Reported measurements

composition & method & Néel temperature [K] \\
\hline
Na4(AlSiO4)3 (sodalite) & experiment & 54 \\
RbFeBr3 (P63cm, powder, approximate, three-dimensional ordering) & experiment & 5.5 \\
MnO (Fm-3m, NaCl structure) & experiment & 120 \\
KO3 & experiment & 20 \\